Values from experiment

Experiments find that Bi (three times linear coefficient) has a volume thermal expansion coefficient of 39 10⁻⁶/K.

Experiments find that SrZrO3 (perovskite, 293 to 973 K) has a volume thermal expansion coefficient of 29.8 10⁻⁶/K.

Experiments find that Mg2SiO4 (Pnma, forsterite, from polynomial fit to measured V(T), 300 K) has a volume thermal expansion coefficient of 27.16 10⁻⁶/K.

Experiments find that Ag has a volume thermal expansion coefficient of 61.2 10⁻⁶/K.